Values from experiment

- BeO (hexagonal): linear thermal expansion coefficient (measured) 9 10⁻⁶/K
- Sc (in the basal plane, 600 K): linear thermal expansion coefficient (measured) 8.99 10⁻⁶/K
- Al2O3 (R-3c, corundum, along a): linear thermal expansion coefficient (measured) 4.5 10⁻⁶/K
- C (monolayer, graphene, suspended, in the basal plane, 300 K): linear thermal expansion coefficient (measured) -7 10⁻⁶/K
- YVO4 (along a, 100 K): linear thermal expansion coefficient (measured) 0.54 10⁻⁶/K
- LiYF4 (tetragonal, along a): linear thermal expansion coefficient (measured) 13.3 10⁻⁶/K
- NbB2 (along a, 1100 to 1800 K): linear thermal expansion coefficient (measured) 8.69 10⁻⁶/K
- Mg (P63/mmc, hcp (A3), along c, 600 K): linear thermal expansion coefficient (measured) 29 10⁻⁶/K
- SiO2 (quartz, in the basal plane, 313 K): linear thermal expansion coefficient (measured) 14.19 10⁻⁶/K
- Al2O3 (polycrystal, 273 to 1700 K): linear thermal expansion coefficient (measured) 8.45 10⁻⁶/K
- LiCaAlF6 (Cr-doped, along c, 298 K): linear thermal expansion coefficient (measured) 3.6 10⁻⁶/K
- SiC (293 to 2273 K): linear thermal expansion coefficient (measured) 5.85 10⁻⁶/K